Measured properties

[experimental] SiO2 (2p, C 1s set at 284.9 eV, for Si): core-level binding energy = 102.9 eV